{"formula": "Cu (for Cu)", "source": "experimental", "activation energy of diffusion [kcal/mol]": 54}
{"formula": "ZrN0.96 (Fm-3m, polycrystal, rock-salt, for N, 2673 to 2873 K)", "source": "experimental", "activation energy of diffusion [kcal/mol]": 97}
{"formula": "Co (for Ni)", "source": "experimental", "activation energy of diffusion [kcal/mol]": 72}
{"formula": "Ag (Fm-3m, fcc, for Ag)", "source": "experimental", "activation energy of diffusion [kcal/mol]": 45}